Experimental results

TiS2 (α, 298 K) | lab-measured | standard entropy 19 cal/(mol K)
AgI (298 K) | lab-measured | standard entropy 27 cal/(mol K)
UO2Cl2 (298 K) | lab-measured | standard entropy 36 cal/(mol K)
NbN (298 K) | lab-measured | standard entropy 10 cal/(mol K)
CdS (298.16 K) | lab-measured | standard entropy 17 cal/(mol K)
Sc | lab-measured | standard entropy 8.3 cal/(mol K)
FeCr2O4 (298 K) | lab-measured | standard entropy 35 cal/(mol K)
PbSe (298 K) | lab-measured | standard entropy 27 cal/(mol K)